| compound | Young's modulus [GPa], measured |
|---|---|
| Ti0.68Nb0.20Zr0.12 (Im-3m, polycrystal, β (bcc)) | 54.8 |
| TiN (film, sputter ion plated coating, 298 K) | 600 |
| Cd | 57.5 |
| Al2O3 (trigonal) | 404.6 |
| Ge | 126 |
| TiN (cubic) | 440 |
| SiC (ceramic, sintered with alumina additive, 3.20 g/cm3) | 455 |
| ZnTe (polycrystal, 298 K) | 60 |
| SiC (ceramic, sintered with boron additive, 3.15 g/cm3) | 410 |
| W (reinforcement fibre) | 410 |
| Ag (approximate) | 75 |
| Al2O3 (single-crystal fibre, tensile) | 451 |
| W (along [100]) | 392.27 |
| P (black phosphorus, few-layer nanosheet, along zigzag) | 58.6 |
| Ag (polycrystal, drawn wire) | 76.7 |
| Cu (fcc, derived from single-crystal elastic constants, along [531]) | 113.6 |
| C (Fd-3m, diamond) | 1030 |
| C (graphite, whisker, along whisker axis) | 700 |
| CaCO3 (calcite) | 81 |
| W (fiber or wire) | 400 |
| Si (along [001]) | 130.2 |
| Fe (along [111]) | 284.39 |
| C (cubic, quasi-isotropic, 298 K) | 1139.4 |
| Ta (film, about 1 um sputtered coating on stainless steel) | 127.3 |